| formula | unit cell, measured |
|---|---|
| Cu0.6NbO2.6F0.4 (orthorhombic) | a = 17.694 Å, b = 3.944 Å, c = 3.801 Å |
| Ba(La0.5Re0.5)O3 ((NH4)3FeF6 type ordered perovskite) | a = 8.58 Å |
| NaNbO3 (powder) | a = 5.503 Å, b = 5.547 Å, c = 15.499 Å |
| Ru2Sn3 (P-4c2, tetragonal Ru2Sn3 type, 298 K) | a = 6.178 Å |
| PuP (Fm-3m, NaCl type) | a = 5.649 Å |
| Na4ZrSi6O15(OH)2(H2O) (terskite) | a = 14.195 Å, b = 14.75 Å, c = 7.511 Å |
| CaK2Nb5O14F (tetragonal bronze) | a = 12.503 Å, c = 3.912 Å |
| Ni (γ) | a = 3.52 Å |
| HCN (phase II (orthorhombic, low-temperature)) | a = 4.13 Å, b = 4.85 Å, c = 4.34 Å |
| AgBiS2 (Fm-3m, schapbachite, halite type) | a = 5.65 Å |
| Ru0.405Rh0.595 (ε, annealed at 1400 °C) | a = 2.712 Å, c = 4.323 Å |
| HfSe3 (monoclinic, ZrSe3 type B, first setting, unique axis c along chains) | a = 5.388 Å, b = 9.428 Å, c = 3.722 Å |
| (H3O)1.5(VO(H2O)PO4)3(H2O)2.5 (orthorhombic, 293 K) | a = 8.845 Å, b = 14.148 Å, c = 26.401 Å |
| Rb3P3O9(H2O) (triclinic, recalculated setting) | a = 10.24 Å, b = 7.778 Å, c = 7.813 Å |
| UOs2 (Fd-3m, MgCu2 type (C15), 297 K) | a = 7.513 Å |
| LuB15.5CN (trigonal) | a = 5.577 Å, c = 10.839 Å |
| Ba8Al16Si30 (Pm-3n, type I clathrate) | a = 10.607 Å |
| Nd1.1217Fe4B4 (298 K) | a = 7.123 Å |
| Li5SiAs3 (Fm-3m, fluorite type) | a = 6.055 Å |
| CdTe (cubic, 298 K) | a = 6.486 Å |
| (Al2O3)5(H2O) (P63mc, powder, tohdite) | a = 5.575 Å, c = 8.761 Å |
| FeSb (P63/mmc, NiAs type) | a = 4.1 Å, c = 5.1 Å |
| C (Im-3, film, cubic, diamond-like layers) | a = 4.28 Å |
| NpPt3 (P63/mmc, TiNi3 type) | a = 5.806 Å |